Experiments find that C (graphite, fibre, along scroll axis, in the basal plane) has a Young's modulus of 1020 GPa.
Experiments find that Pd has a Young's modulus of 121.6 GPa.
Experiments find that Au has a Young's modulus of 71.6 GPa.
Experiments find that Pb (approximate typical value) has a Young's modulus of 16 GPa.
Experiment gives Ti60Cu30Ni10 (amorphous) a Young's modulus of 58.3 GPa.
Experiments find that Ni (film, electroplated) has a Young's modulus of 135 GPa.
Experiments find that BN (ceramic, α, hot-pressed, parallel to pressing direction, 973 K) has a Young's modulus of 10.59 GPa.
Experiment gives Cu (approximate value, 298 K) a Young's modulus of 117 GPa.
Experiments find that Tb has a Young's modulus of 58.6 GPa.
Experiment gives ZnSe (CVD material) a Young's modulus of 68.9 GPa.
Experiment gives Ti (commercially pure, 673 K) a Young's modulus of 79.3 GPa.
Experiments find that Mg has a Young's modulus of 41.6 GPa.
Experiments find that BeO (ceramic, variable material, about 175 lb/ft3 density, 297 K) has a Young's modulus of 276 GPa.
Experiment gives Al a Young's modulus of 68.94 GPa.
Experiments find that Pb (polycrystal, rolled) has a Young's modulus of 16 GPa.
Experiments find that Mo (Hill average from single-crystal stiffnesses, 180 K) has a Young's modulus of 324.2 GPa.